Reported measurements

formula & method & density [kg/m³] \\
\hline
Ti (293 K) & experiment & 4510 \\
Sm (hexagonal) & experiment & 7540 \\
Dy2(WO4)3 (C2/c) & experiment & 7690 \\
Li2SO4(H2O) (monoclinic, class 2, 298 K) & experiment & 2050 \\
Cu (293 K) & experiment & 8960 \\
Ce (δ) & experiment & 6700 \\
MgCl2(H2O)6 (293 K) & experiment & 1570 \\
SiC & experiment & 3180 \\
CaAl2Si2O8 (P-1, anorthite) & experiment & 2760 \\
PbMg0.2233Nb0.4467Ti0.33O3 (poled, small signal, laboratory grade) & experiment & 8040 \\
SiO2 (C2/c, α tridymite) & experiment & 2270 \\
Gd2O3 (Ia-3, cubic) & experiment & 7600 \\
H2 (solid, at the triple point, 13.803 K) & experiment & 86 \\
Al6Si2O13 (mullite) & experiment & 3000 \\
Cr (273 K) & experiment & 7170 \\
Xe (fcc) & experiment & 3560 \\